Measured properties

Q: What Vickers hardness has been measured for V (polycrystal, electron-beam cast, alumothermic, 103 ppm C)?
A: 72 kgf/mm².

Task: give the experimental result for TiC (CVD coating material, average of literature values).
Answer: Vickers hardness 3200 kgf/mm²

Task: give the experimental result for Cu (soft-annealed, before irradiation).
Answer: Vickers hardness 41 kgf/mm²

Q: What Vickers hardness has been measured for Sn (25 gf load, 5 s)?
A: 10 kgf/mm².

Q: What Vickers hardness has been measured for Cu5FeS4 (bornite, natural mineral, mean)?
A: 103 kgf/mm².

Task: give the experimental result for ZrB2.
Answer: Vickers hardness 2230 kgf/mm²

Task: give the experimental result for PbS (galena, natural mineral, 100 g load).
Answer: Vickers hardness 76 kgf/mm²

Task: give the experimental result for NbTaTiV (Im-3m, bcc).
Answer: Vickers hardness 298 kgf/mm²